Values from experiment

Task: give the experimental result for Mg.
Answer: bulk plasmon energy 10.4 eV

Task: give the experimental result for Mg.
Answer: bulk plasmon energy 10.7 eV

Task: give the experimental result for Na.
Answer: bulk plasmon energy 5.4 eV

Q: What bulk plasmon energy has been measured for Si?
A: 16.6 eV.

Q: What bulk plasmon energy has been measured for Be (film, discrete energy loss in transmission through foil)?
A: 19 eV.

Q: What bulk plasmon energy has been measured for In?
A: 11.5 eV.

Q: What bulk plasmon energy has been measured for Mg (film, hcp, bulk plasmon loss of Mg 2p line)?
A: 10.5 eV.

Task: give the experimental result for Nb (higher of two plasmon satellites).
Answer: bulk plasmon energy 20 eV

Q: What bulk plasmon energy has been measured for MgF2?
A: 24.6 eV.

Q: What bulk plasmon energy has been measured for C70 (fullerene solid, pi plasmon only)?
A: 6.2 eV.

Task: give the experimental result for Si.
Answer: bulk plasmon energy 16.75 eV

Task: give the experimental result for CaF2 (F 2p valence band plasmon).
Answer: bulk plasmon energy 17 eV